LiCaAlF6 is an insulator with a gap of 12.65 eV. Al2La is metallic, so its gap is 0 eV.